| composition | density [g/cm³], experimental |
|---|---|
| SrO2 | 4.71 |
| CaMg(CO3)2 (dolomite, 299 K) | 2.866 |
| CdPr2S4 (I-43d, Th3P4 type, calculated from X-ray cell) | 5.36 |
| CsAl(SO4)2(H2O)12 (298 K) | 2.022 |
| Y3Si3O10(OH) (thalenite) | 4.4 |
| Ba7Ga2Sb6 (cubic, calculated from X-ray cell, 120 K) | 5.536 |
| Cr3C2 | 6.683 |
| Po (298 K) | 9.1 |